Experimental results

As measured, FeVO4(H2O) (P-1, schubnelite) is found to have a density of 3280 kg/m³.